Gap
- SrZnSnS4: 2.83 eV
- BaZnSnS4: 3.25 eV